Experimental results

MgSiO3 (Pbca, enstatite, 300 K) by measurement -> bulk modulus 108 GPa
MgO (adiabatic, from single-crystal elastic constants, 300 K) by measurement -> bulk modulus 154.9 GPa
Ge (cubic, from single-crystal elastic constants, 473 K) by measurement -> bulk modulus 73.9 GPa
Sn (body-centered tetragonal, high-pressure phase, extrapolated to zero pressure) by measurement -> bulk modulus 56.65 GPa
CdS (polycrystal, hexagonal, polycrystal average from single-crystal data, 293 K) by measurement -> bulk modulus 59 GPa
MnO (Fm-3m, NaCl type, mean cation polyhedral modulus, equals crystal's by symmetry) by measurement -> bulk modulus 143 GPa
InP (F-43m, zincblende) by measurement -> bulk modulus 72.3 GPa
RbBr (Pm-3m, CsCl structure, high-pressure phase, equation-of-state fit extrapolated to zero pressure) by measurement -> bulk modulus 14.8 GPa
Bi (trigonal, Reuss value from single-crystal elastic constants, 300 K) by measurement -> bulk modulus 32.5 GPa
B (measurement temperature between 1 and 300 K) by measurement -> bulk modulus 178 GPa
TlBr (adiabatic, 298 K) by measurement -> bulk modulus 22.5 GPa
K (isothermal, 298 K) by measurement -> bulk modulus 3.4 GPa
LiNbO3 (constant E, Reuss value from measured single-crystal elastic constants, 298 K) by measurement -> bulk modulus 115.4 GPa
TiO2 (P42/mnm, rutile, isothermal, pressure derivative assumed 4) by measurement -> bulk modulus 222 GPa
GaSb (F-43m, zincblende) by measurement -> bulk modulus 56 GPa
Cr (cubic, 298 K) by measurement -> bulk modulus 161.87 GPa
MgAl5.2O8.8 (Fd-3m, spinel, adiabatic) by measurement -> bulk modulus 202 GPa
FeO (Fm-3m, B1 (NaCl type), nonstoichiometric FexO, hydrostatic compression, pressure derivative 4, 300 K) by measurement -> bulk modulus 146 GPa
Ba8Ge43 (clathrate, 298 K) by measurement -> bulk modulus 52.8 GPa
Ba (isothermal) by measurement -> bulk modulus 8.93 GPa
K (300 K) by measurement -> bulk modulus 3.3 GPa
Al2O3 (α, low-temperature limit) by measurement -> bulk modulus 251 GPa
RbCl (Fm-3m, rock salt, adiabatic, 298 K) by measurement -> bulk modulus 16.41 GPa
SnS2 (berndtite, isothermal, linear P-V fit to 5 GPa) by measurement -> bulk modulus 29 GPa